Experiment gives SnS2 (P-3m1, berndtite C6) a unit cell of a = 3.639 Å, c = 5.868 Å.

Experiments find that Rb2FeF4 (tetragonal) has a unit cell of c = 13.6 Å.